Experimental results

| formula | monoclinic angle β [°], measured |
|---|---|
| PbBi4S7 (monoclinic) | 92.19 |
| Ti3O5 (monoclinic) | 92.1 |
| CaBi2O4 (powder) | 134.03 |
| YbH2P3O10 (A2 setting) | 97.32 |
| UO2(OH)(NH2SO3)(H2O)3 | 117.2 |
| Ni52Mn25Ga23 (polycrystal, 14M martensite, 298 K) | 85.863 |
| ZnK4(P3O9)2(H2O)6 (first reported as tetrahydrate, later identified as hexahydrate) | 124.41 |
| MgB3O3(OH)5(H2O)5 (inderite, synthetic) | 104.5 |
| Pb2MnTeO6 (monoclinic, low-temperature phase, 14 K) | 108.43 |
| Pb5Sb4S11 (α, monoclinic, mineral boulangerite) | 100.83 |
| KPO3 (T) | 101.5 |
| CaSO4(H2O)0.5 (bassanite) | 90.27 |
| KGa(BP2O7(OH)3) (monoclinic) | 116.59 |
| KClO3 (298 K) | 109.65 |
| Na2ZrSi4O11 (vlasovite) | 100.4 |
| Ga4SnSe7 (monoclinic) | 106.68 |